Experimental results

According to lab measurements, H2O (hexagonal ice) has an elastic constant C33 of 15 GPa.